{"formula": "Al8Mg3FeSi6 (hexagonal)", "source": "experimental", "unit cell": "a = 6.63 Å, c = 7.94 Å"}
{"formula": "Cu2GeSe3 (tetragonal)", "source": "experimental", "unit cell": "c = 5.482 Å"}
{"formula": "TiO2 (P42/mnm, ceramic, rutile, 298 K)", "source": "experimental", "unit cell": "a = 4.589 Å, c = 2.958 Å"}
{"formula": "Co(NH3)5(H2O)(SO4)(ClO4) (K2PtCl6 type)", "source": "experimental", "unit cell": "a = 10.89 Å"}
{"formula": "C (graphite, from 2d of (0002))", "source": "experimental", "unit cell": "c = 6.705 Å"}
{"formula": "NH4NO3 (P42, tetragonal P4_2)", "source": "experimental", "unit cell": "a = 7.98 Å, c = 9.78 Å"}
{"formula": "SrRuO3 (orthorhombic perovskite, 298 K)", "source": "experimental", "unit cell": "a = 5.567 Å, b = 5.53 Å, c = 7.845 Å"}
{"formula": "FeO (AF rB1 (rhombohedrally distorted B1), B1 cell, distortion neglected)", "source": "experimental", "unit cell": "a = 4.334 Å"}